| formula | saturation magnetostriction [10⁻⁶], experimental |
|---|---|
| Eu3Fe5O12 (along [111], 298 K) | 1.8 |
| Fe0.512Ni0.488 | 25 |
| Co0.8Fe2.2O4 (Fd-3m, spinel, along [100], 293 K) | -740 |
| Fe0.68Pt0.32 (quenched, approximate maximum value, 298 K) | 180 |
| Fe3O4 (Fd-3m, polycrystal, magnetite, inverse spinel, 298 K) | 35 |
| Li0.5Fe2.5O4 (polycrystal, 298 K) | -8 |
| Fe0.925Si0.075 (along [111], 77 K) | -2 |
| Tb3Fe5O12 (garnet, along [100], 4.2 K) | 1200 |